Experimental results

[lab-measured] S (S-III, to beta-Po type): transition pressure = 162 GPa